Measured properties

In the laboratory, CuAl6(OH)8(PO4)4(H2O)4 (turquoise, to OH, other two of four square-planar bonds, for Cu-O) shows a bond length of 2.11 Å.

In the laboratory, ThO2 (Fm-3m, fluorite, for Th-O) shows a bond length of 2.43 Å.

According to lab measurements, PdBi2 (α (mC12), for Pd-Pd) has a bond length of 2.92 Å.

In the laboratory, LiAg2(NO2)3 (C2/c, shortest, for Li-O) shows a bond length of 2.118 Å.